formula & method & refractive index \\
\hline
BaF2 (at 1529.52 nm, 298 K) & experiment & 1.4661 \\
Na0.2Ca0.8Al1.8Si2.2O8 (at 589 nm, bytownite, middle principal value) & experiment & 1.574 \\
RbBr (long-wavelength limit, n infinity) & experiment & 1.523 \\
C (Fd-3m, diamond, mean visible light, rounded) & experiment & 2.42 \\
CsCl (at 589 nm, 6-coordinate polymorph) & experiment & 1.534 \\
ZnO (powder, mean index of pigment) & experiment & 2.02 \\
NaAlSi3O8 (P-1, at 589 nm, albite, least principal value) & experiment & 1.527 \\
Pb8Al4Si8O20(SO4)2(CO3)4(OH)8 (at 589 nm, kegelite, in plane of plates) & experiment & 1.81 \\
CuFe2(AsO4)2(OH)2(H2O)4 (P21/c, at 589 nm, arthurite, middle principal value) & experiment & 1.774 \\
Na4Al3Si3O12Cl (at 670 nm, sodalite, natural, white) & experiment & 1.4802 \\
AgCl (at 20500 nm) & experiment & 1.9 \\
ZrO2 (at 589 nm, cubic, synthetic cubic zirconia gem) & experiment & 2.16 \\
CaCO3 (Pnma, at 643 nm, aragonite, middle principal value, 291 K) & experiment & 1.678 \\
NaCaB5O6(OH)6(H2O)5 (at 589 nm, ulexite, single listed index) & experiment & 1.504 \\
Al2O3 (long-wavelength electronic limit n_inf, extrapolated, in the basal plane) & experiment & 1.7555 \\
Al2SiO5 (at 589 nm, sillimanite, least principal value) & experiment & 1.657 \\
Bi4Ge3O12 (at 505 nm) & experiment & 2.15 \\
ThSiO4 (at 589 nm, middle principal value) & experiment & 1.9 \\
SiO2 (amorphous, at 550 nm, fused silica) & experiment & 1.458 \\
PdCl2 (at 589 nm, monoclinic (?), least principal value) & experiment & 1.75 \\
(NaAlSiO4)3CaCO3H2O (at 589 nm, cancrinite, natural, 2.74 wt% K2O, along c) & experiment & 1.503 \\
SiO (film, at 600 nm) & experiment & 1.97 \\
CaTiOSiO4 (at 589 nm, titanite, natural, 40.89% TiO2, no Fe2O3 or Al2O3, greatest principal value) & experiment & 2.093 \\
KCl (at 627.84 nm, 288 to 291 K) & experiment & 1.4885 \\